Researchers measured Cr2O3 (rhombohedral) and found that its melting point is 2440 °C.
When ClF4Sb4F21 (congruent) is measured, the melting point is 62 °C.
When CrB (Cmcm, CrB type) is measured, the melting point is 2050 °C.
When Sn (β, tetragonal (white tin)) is measured, the melting point is 232 °C.
When Al4Cu9 is measured, the melting point is 1030 °C.
When Al2O3 (ceramic, 99% Al2O3 ceramic, bulk density 3.90 g/cm3) is measured, the melting point is 2025 °C.
Researchers measured Sm2O3 and found that its melting point is 2325 °C.
When Rb4CdCl6 (incongruent) is measured, the melting point is 510 °C.
When Sn2Zr3 is measured, the melting point is 1932 °C.
Researchers measured Si (diamond) and found that its melting point is 1415 °C.
When KClO3 (monoclinic) is measured, the melting point is 356 °C.
Researchers measured XeF2(NbF5)2 and found that its melting point is 88 °C.
When InAsTe3 (incongruent) is measured, the melting point is 390 °C.
Researchers measured CsMnCl3 and found that its melting point is 593 °C.
Researchers measured TiB (incongruent, peritectic) and found that its melting point is 2180 °C.
When Pt0.831Pd0.169 (liquidus temperature) is measured, the melting point is 1755 °C.